Experimental results

BaCdCl4(H2O)4 (at 589 nm, greatest principal value) | measured | refractive index 1.653
ZrO2 (P21/c, at 589 nm, baddeleyite, greatest principal value) | measured | refractive index 2.243
SiC (F-43m, at 568 nm, beta) | measured | refractive index 2.66
MnSO4(H2O) (at 589 nm, szmikite, single listed index) | measured | refractive index 1.595
Mg(OH)2 (at 589 nm, brucite, single value) | measured | refractive index 1.5617
Rh (film, at 650 nm) | measured | refractive index 2.18
As2S3 (at 589 nm, orpiment, middle principal value) | measured | refractive index 2.81
Mg5Al5Si6O21(OH)7 (at 589 nm, pumpellyite, least principal value) | measured | refractive index 1.674
(UO3)4(H2O)5 (at 589 nm, middle principal value) | measured | refractive index 1.89
AlSb (F-43m, sphalerite) | measured | refractive index 3.2
MgAl2O4 (spinel, at 3 GHz, 295 K) | measured | refractive index 2.88
MgSO4(H2O)7 (P212121, at 589 nm, epsomite, middle principal value) | measured | refractive index 1.455
KFe3AlSi3O10(OH)2 (at 589 nm, biotite, possibly about 6% Al in octahedral sites, greatest principal value, 298 K) | measured | refractive index 1.684
Na2Mg(SO4)2(H2O)4 (at 589 nm, bloedite) | measured | refractive index 1.5
K2S2O6 (at 1709 nm, along c) | measured | refractive index 1.498
Ca4(PO4)2O (at 589 nm, hilgenstockite, greatest principal value) | measured | refractive index 1.647
ZnS (at 589.3 nm, β) | measured | refractive index 2.3668
FeWO4 (P2/c, at 671 nm, ferberite, middle principal value) | measured | refractive index 2.305
CaMgB6O11(H2O)11 (C2/c, at 589 nm, inderborite, greatest principal value) | measured | refractive index 1.53
Ca4B4(BO4)(SiO4)3(OH)3(H2O) (at 589 nm, bakerite, greatest principal value) | measured | refractive index 1.654
CaAl(PO4)(OH)2(H2O) (C2221, at 589 nm, foggite, greatest principal value) | measured | refractive index 1.611
TiO2 (film, at 550 nm, RF sputtered film on quartz) | measured | refractive index 2.73
CaFe3Si2O8(OH) (at 589 nm, ilvaite, approximate, greatest principal value) | measured | refractive index 1.926
Mg12Fe8(SiO4)10 (at 589 nm, olivine, greatest principal value) | measured | refractive index 1.753